Experimental results

Experiment gives CaBPO5 (trigonal) a unit cell of c = 6.61 Å.
Experiment gives Al6Si2O13 (mullite, 298 K) a unit cell of b = 7.68 Å, c = 2.89 Å.
Experiment gives Ba3AlP3 (orthorhombic, 200 K) a unit cell of a = 19.36 Å, b = 6.74 Å, c = 12.97 Å.
Experiment gives HoSb (Fm-3m, NaCl type) a unit cell of a = 6.13 Å.
Experiment gives Ca5Si6O16(OH)2 (clinotobermorite 9A MDO1) a unit cell of a = 11.16 Å, b = 7.3 Å, c = 18.77 Å.
Experiments find that Ba8Zn5.7Ge40 (Pm-3n, type-I clathrate, 0.3 framework vacancies per formula, 298 K) has a unit cell of a = 10.75 Å.
Experiment gives Li3HfSe3 a unit cell of b = 3.71 Å, c = 9.52 Å.
Experiments find that Ir (Fm-3m, 303 K) has a unit cell of a = 3.84 Å.
Experiments find that Nb3Ge (Pm-3n, A15) has a unit cell of a = 5.13 Å.
Experiment gives Mg3(AsO4)2(H2O)8 (hoernesite) a unit cell of a = 10.26 Å, b = 13.44 Å, c = 4.74 Å.
Experiment gives K1.38Mg0.69Sn2.31S6 (hexagonal) a unit cell of a = 3.67 Å, c = 16.83 Å.
Experiment gives KBiGeS4 (monoclinic) a unit cell of a = 6.6 Å, b = 6.81 Å, c = 17.28 Å.
Experiments find that TiSi2 (orthorhombic) has a unit cell of a = 8.24 Å, b = 4.77 Å, c = 8.52 Å.
Experiment gives CaBa(CO3)2 (P321, paralstonite) a unit cell of a = 8.69 Å, c = 6.15 Å.
Experiment gives MgGeO3 (R-3, ilmenite, high-pressure form) a unit cell of a = 4.94 Å, c = 13.76 Å.
Experiment gives Sc2CuRh5B2 (P4/mbm, 298 K) a unit cell of a = 9.27 Å, c = 3.03 Å.
Experiment gives ErV1.77Ta0.23B6 (Y2ReB6 type, 293 K) a unit cell of a = 11.28 Å, b = 8.94 Å, c = 3.39 Å.
Experiment gives NdNiGa4 (YNiAl4 type) a unit cell of a = 4.15 Å, b = 15.53 Å, c = 6.56 Å.
Experiments find that NiNH4(PO3)3 (orthorhombic) has a unit cell of a = 5.1 Å, b = 11.89 Å, c = 12.93 Å.
Experiment gives Fe2O3 (γ, spinel, 293 K) a unit cell of a = 8.34 Å.
Experiment gives FeGeF6(H2O)6 (R-3m) a unit cell of a = 9.7 Å, c = 9.75 Å.
Experiments find that ZnTm2S4 (olivine type) has a unit cell of a = 13.31 Å.
Experiment gives BiI3 (R-3, BiI3 type, rhombohedral, hexagonal axes) a unit cell of a = 7.5 Å, c = 20.68 Å.
Experiment gives CoP1.5As1.5 (Im-3, powder, skutterudite, 298 K) a unit cell of a = 7.96 Å.